Task: give the experimental result for HoMo6S8 (Chevrel phase, oscillatory).
Answer: magnetic order ferromagnetic

Q: What magnetic order has been measured for Er (low-temperature conical structure, ferromagnetic component along c axis)?
A: ferromagnetic.